V2O3 (elastic, 150 to 273 K) | lab-measured | Debye temperature 643 K
Fe (Im-3m, bcc, approximate value) | lab-measured | Debye temperature 432 K
CeB6 | lab-measured | Debye temperature 390 K
Hf (fit at T near theta/2, calorimetric) | lab-measured | Debye temperature 195 K
AlSb (F-43m, sphalerite, 300 K) | lab-measured | Debye temperature 295 K
MgCNi3 (Pm-3m, cubic anti-perovskite) | lab-measured | Debye temperature 280 K
SrF2 (Fm-3m, fluorite, from low-temperature specific heat, calorimetric) | lab-measured | Debye temperature 346 K
CsBr | lab-measured | Debye temperature 151 K
RbI (fit at T near theta/2, calorimetric) | lab-measured | Debye temperature 115 K
TmSb | lab-measured | Debye temperature 237 K
Pd (from specific heat at half the Dulong-Petit value, calorimetric) | lab-measured | Debye temperature 275 K
Mn (from measurements near half the Debye temperature) | lab-measured | Debye temperature 420 K
Mo0.274Re0.253Ru0.335Pd0.051Pt0.087 (hcp) | lab-measured | Debye temperature 393 K
Kr (solid, high-temperature harmonic value, from entropy corrected to fixed volume, calorimetric) | lab-measured | Debye temperature 67 K
Gd (fit at T near theta/2, calorimetric) | lab-measured | Debye temperature 160 K
La (Fm-3m, fcc) | lab-measured | Debye temperature 132 K
K (low temperature limit) | lab-measured | Debye temperature 91 K
N2 (solid, 35 K) | lab-measured | Debye temperature 70 K
HCl (solid, from low-temperature heat capacity, calorimetric) | lab-measured | Debye temperature 128 K
Ge (elastic) | lab-measured | Debye temperature 375 K
CuInTe2 (low-temperature limit) | lab-measured | Debye temperature 195.1 K
C (diamond, calorimetric) | lab-measured | Debye temperature 1890 K
Al (Debye fit to specific heat over the temperature range, calorimetric, 19 to 773 K) | lab-measured | Debye temperature 398 K
NaCl (low-temperature T^3 limit, calorimetric) | lab-measured | Debye temperature 321 K